Reported measurements

Measurements on Nb13.75Ta41.25Rh45 (amorphous, metallic glass) yield an electron–phonon coupling constant of 0.62.
By experiment, one obtains for Al (point-contact (transport-like) lambda, free-electron model) an electron–phonon coupling constant of 0.45.
Measurements on Bi2Tl (tunnelling) yield an electron–phonon coupling constant of 1.63.
By experiment, one obtains for Ag0.305Zn0.695 an electron–phonon coupling constant of 0.316.
By experiment, one obtains for Mg (point-contact (transport-like) lambda, free-electron model) an electron–phonon coupling constant of 0.28.
Measurements on Nb0.6Re0.1Zr0.1Hf0.1Ti0.1 (bcc, McMillan) yield an electron–phonon coupling constant of 0.7.
Measurements on Al (deduced from experiment) yield an electron–phonon coupling constant of 0.42.
Measurements on C4KHg (from measured Tc and Debye temperature, Coulomb pseudopotential 0.1 assumed, McMillan) yield an electron–phonon coupling constant of 0.38.
Measurements on V3Si (A15) yield an electron–phonon coupling constant of 0.76.
By experiment, one obtains for Nb (tunnelling) an electron–phonon coupling constant of 1.2.
Measurements on Mo yield an electron–phonon coupling constant of 0.35.
By experiment, one obtains for Ru (McMillan) an electron–phonon coupling constant of 0.38.